Measured properties

## La2Cu2Mg (P4/mbm, Mo2FeB2 type)
Lab-measured results
unit cell: a = 7.919 Å

## Cs2Pd3S4 (monoclinic)
Lab-measured results
unit cell: a = 6.275 Å, b = 14.02 Å, c = 6.166 Å

## Fe3O4 (low-temperature orthorhombic, below 120 K)
Lab-measured results
unit cell: a = 5.91 Å

## Cr2Er6S11 (orthorhombic)
Lab-measured results
unit cell: a = 12.471 Å, b = 34.156 Å, c = 3.751 Å

## Bi1.6Mn0.8Ti1.6O6.4 (Fd-3m, pyrochlore, 298 K)
Lab-measured results
unit cell: a = 10.3 Å

## TiN (Fm-3m, rock-salt (NaCl type), 298 K)
Lab-measured results
unit cell: a = 4.239 Å

## Rb2ZnSn2S6 (monoclinic, 183 K)
Lab-measured results
unit cell: a = 6.873 Å, b = 13.456 Å, c = 7.285 Å

## AgO (mP8)
Lab-measured results
unit cell: a = 5.852 Å, b = 3.478 Å, c = 5.495 Å

## Ir3Si5 (monoclinic, 300 K)
Lab-measured results
unit cell: a = 6.406 Å, b = 14.162 Å, c = 11.553 Å

## KH2PO4
Lab-measured results
unit cell: c = 6.962 Å

## (PbS)1.12VS2 (monoclinic misfit layer, VS2 sublattice)
Lab-measured results
unit cell: a = 5.73 Å

## Hg2(NO2)2
Lab-measured results
unit cell: a = 4.435 Å, b = 10.344 Å, c = 6.301 Å

## Mg0.9Mn0.1Fe2O4 (Fd-3m, spinel, quenched from 1673 K)
Lab-measured results
unit cell: a = 8.406 Å

## AgI (Im-3m, cubic Im3m)
Lab-measured results
unit cell: a = 5.048 Å

## Cd0.455Au0.545
Lab-measured results
unit cell: a = 5.48 Å, c = 12.62 Å

## Mn (γ, face-centred tetragonal, 298 K)
Lab-measured results
unit cell: a = 3.774 Å